[lab-measured] ErBr3(H2O)6 (monoclinic): unit cell = a = 9.93 Å, b = 6.7 Å, c = 8.07 Å
[lab-measured] (LaS)1.20CrS2 (CrS2 (H) subcell of misfit layer compound): unit cell = a = 5.94 Å, b = 3.44 Å, c = 11.04 Å
[lab-measured] CaB2Si2O8 (danburite, 1183 K): unit cell = a = 8.1 Å, b = 8.8 Å, c = 7.79 Å
[lab-measured] Na7K7Be14P14O56(H2O)20 (P321, powder, beryllophosphate-H (BPH)): unit cell = a = 12.59 Å, c = 12.46 Å
[lab-measured] Cs2NaAl3F12 (R-3m, powder, rhombohedral): unit cell = a = 7.03 Å, c = 18.24 Å
[lab-measured] PuF4 (ZrF4 type): unit cell = a = 12.62 Å, b = 10.57 Å, c = 8.28 Å
[lab-measured] Na2SO4 (trigonal, high-temperature phase, above 241 C): unit cell = a = 5.4 Å, c = 7.27 Å
[lab-measured] Ag2SO4 (thenardite type): unit cell = b = 10.23 Å, c = 12.69 Å
[lab-measured] Y3Fe4.60Si0.40O12 (Ia-3d, garnet): unit cell = a = 12.35 Å
[lab-measured] UPb (tetragonal): unit cell = a = 11.04 Å, c = 10.6 Å
[lab-measured] Pd5AlI2 (I4/mmm): unit cell = a = 4.05 Å, c = 19.56 Å
[lab-measured] HoS (cubic): unit cell = a = 5.46 Å
[lab-measured] Ba7.93Ga15.76Ge0.08Sn30.24 (I-43m, 2.8e+19 carriers per cm³, type-VIII clathrate, n-type, 300 K): unit cell = a = 11.6 Å
[lab-measured] Ti2Cu3 (P4/nmm, Ti2Cu3 type): unit cell = c = 13.96 Å
[lab-measured] Be0.1Zn0.9O (P63mc, film, wurtzite): unit cell = c = 5.11 Å
[lab-measured] ZrBr3 (β-TiCl3 type): unit cell = a = 6.75 Å, c = 6.32 Å
[lab-measured] Mn2Dy8Si6O26 (apatite): unit cell = a = 9.33 Å, c = 6.71 Å
[lab-measured] PuNi2 (Fd-3m, Cu2Mg type, Pu-rich limit): unit cell = a = 7.14 Å
[lab-measured] Ag0.55Hg0.45 (P63/mmc, ζ, hexagonal close packed, Mg type, phase range 43-46% Hg): unit cell = a = 2.96 Å, c = 4.83 Å
[lab-measured] Cu2CdGeTe4 (I-42m, stannite, 300 K): unit cell = a = 6.12 Å, c = 11.91 Å
[lab-measured] LiNi0.5Mn1.5O4 (powder, spinel, heated in oxygen, regular cooling): unit cell = a = 8.17 Å
[lab-measured] HoIn (Pm-3m, CsCl type, 298 K): unit cell = a = 3.77 Å
[lab-measured] SiC (β, cubic): unit cell = a = 4.36 Å
[lab-measured] Hg(NH3)2Cl2 (cubic): unit cell = a = 4.07 Å